Measured properties

Task: give the experimental result for ZnS (F-43m, sphalerite).
Answer: band gap 3.67 eV